Reported measurements

composition, source, linear thermal expansion coefficient [10⁻⁶/K]
"Ta (Im-3m, film, α (bcc))", measured, 6.9
Be (294 to 366 K), measured, 12
"BeAl2O4 (chrysoberyl, Cr-doped (alexandrite), along b)", measured, 6.1
V (6 K), measured, 0.025
"Pu (Fm-3m, δ)", measured, -10
"V2O5 (orthorhombic, axis setting with b = 4.37 A, along b, 300 K)", measured, 53
"ZrW2O8 (ceramic, cubic, 298 to 423 K)", measured, -12
Cu0.804Zn0.196 (20 wt% Zn), measured, 19
"CaTiO3 (perovskite, 298 to 1273 K)", measured, 14
"Ge (cubic, 600 K)", measured, 6.7
Pt (85 K), measured, 6.1
"SiO2 (amorphous, silica glass, approximate)", measured, 0.5